Experiment gives Co (M2,3, for Co) a core-level binding energy of 60 eV.
Experiment gives CoO (Co 2p3/2, for Co) a core-level binding energy of 779.6 eV.